| compound | linear thermal expansion coefficient [10⁻⁶/K], experimental |
|---|---|
| La0.4Sr0.6Co0.2Fe0.8O3 (perovskite, temperature range not clearly stated) | 16.8 |